Experimental results

Experiments find that Rb2ZnSn2S6 (monoclinic) has a monoclinic angle β of 113 °.